Values from experiment

composition & method & electron mobility [cm²/(V s)] \\
\hline
ZnO (film, 1.4e+20 carriers per cm³, Ga-doped, N-implanted 2e16 cm-2, annealed in N2 at 550 C, Hall, 298 K) & experiment & 11 \\
GaAs (2.7e+17 carriers per cm³, n-type, unirradiated, annealed, Hall, 77 K) & experiment & 4230 \\
GaAs (film, 3.7e+14 carriers per cm³, n-type, vapor phase epitaxial, Hall, 300 K) & experiment & 7740 \\
HgS (cinnabar (trigonal)) & experiment & 50 \\
Si (typical value, 300 K) & experiment & 1350 \\
GaN (film, NH3-MBE layer, dislocation density about 5e8 cm-2, 298 K) & experiment & 966 \\
GaN (film, 4e+16 carriers per cm³, n-type, GaN-on-sapphire, dislocation density 5e8 cm-2, approximate) & experiment & 966 \\
GaN (film, 1e+17 carriers per cm³, unintentionally doped n-type, ECR-MBE film on basal-plane sapphire) & experiment & 100 \\